Experiments find that U0.85Th0.15Sb (antiferromagnetic state, for U) has an ordered moment of 2.75 μB.